Laboratory data

[lab-measured] ZnSe (donor, interstitial, for Li): defect level below the conduction band = 21 meV
[lab-measured] GaN (film, donor, N site, single-donor fit, electron density 1e18 to 4e18 cm-3, for O): defect level below the conduction band = 27 meV
[lab-measured] GaP (isoelectronic trap, electron binding energy, ground state, for N-N pair, NN2 (200)): defect level below the conduction band = 113 meV
[lab-measured] Ge (donor, +/0, substitutional, for Sb): defect level below the conduction band = 10.3 meV
[lab-measured] Si (neutral donor pair, 1s(A1g) ground state, for S2 pair): defect level below the conduction band = 187.5 meV
[lab-measured] SiC (6H, donor, k2 site, for N): defect level below the conduction band = 142 meV
[lab-measured] SiC (4H, donor, cubic site (assignment uncertain), for S): defect level below the conduction band = 410 meV
[lab-measured] GaP (isoelectronic electron trap, for N): defect level below the conduction band = 8 meV